[measured] CaLaBa(Cu0.95Fe0.05)3O7 (P4/mmm, polycrystal, tetragonal, species C, chain site square pyramid, aged 12 years, for Fe, 298 K): quadrupole splitting = 1.26 mm/s
[measured] Ca0.2Fe1.4Mg1.2Si3.5Al0.3O10(OH)2 (smectite, octahedral Fe2+, 6% of area, for Fe, 298 K): quadrupole splitting = 2.65 mm/s
[measured] SnMn2O4 (Fd-3m, inverse spinel, Sn(IV) on B sites, for Sn): quadrupole splitting = 1.1 mm/s
[measured] SrFe11O19 (P63/mmc, powder, magnetoplumbite, 4f1 site, nominal Fe-deficient composition, for Fe, 298 K): quadrupole splitting = 0.17 mm/s
[measured] Gd(Fe0.83Al0.17)12 (I4/mmm, ThMn12 type, subspectrum III, tentatively 8j site, annealed, error 0.04, for Fe, 298 K): quadrupole splitting = 0.06 mm/s
[measured] FeOOH (δ, for Fe): quadrupole splitting = 0.48 mm/s
[measured] YSr2Cu2.8Fe0.2O7 (doublet I, square-planar Cu(1) site; oxygen content nominal, for Fe, 298 K): quadrupole splitting = 1.82 mm/s
[measured] Fe7S8 (monoclinic pyrrhotite, six-peak spectrum 2, for Fe, 77 K): quadrupole splitting = 0.6 mm/s
[measured] FeSb2S4 (berthierite, octahedral Fe2+, for Fe, 298 K): quadrupole splitting = 2.69 mm/s
[measured] Fe2Mo (hexagonal Laves, for Fe, 298 K): quadrupole splitting = 0.16 mm/s
[measured] Gd2Fe14B (16k1 site, for Fe, 298 K): quadrupole splitting = 0.37 mm/s
[measured] Be3Al2Si6O18 (P6/mcc, powder, beryl (emerald), dilute Fe3+ impurity at Be site, natural Bahia emerald, for Fe, 77 K): quadrupole splitting = 0.3 mm/s